Values from experiment

compound, source, magnetic order
UIn3, measured, antiferromagnetic